Reported measurements

ErCo4B (for Co) | lab-measured | effective paramagnetic moment 2.42 μB
U3Sb4 (I-43d, Th3P4 type, for U) | lab-measured | effective paramagnetic moment 3.04 μB